Values from experiment

Measurements on SrF2 (at 589 nm, 8-coordinated Sr) yield a refractive index of 1.4. Measurements on P (at 589 nm, biaxial form, least principal value) yield a refractive index of 3.1. By experiment, one obtains for BaSi2O5 (at 589 nm, sanbornite, middle principal value) a refractive index of 1.6. By experiment, one obtains for (Na3PO4(H2O)12)5NaOH (at 589 nm, in the basal plane) a refractive index of 1.4. Measurements on NaPO3 (at 589 nm, greatest principal value) yield a refractive index of 1.5. Measurements on Ca5(SiO4)2(SO4) (Pnma, at 589 nm, silicocarnotite type, least principal value) yield a refractive index of 1.6. Measurements on Na2Mg(SO4)2(H2O)5 (at 589 nm, konyaite, least principal value) yield a refractive index of 1.5. By experiment, one obtains for ZrO2 (film, at 550 nm, substrate 200 C, film not fully dense) a refractive index of 2.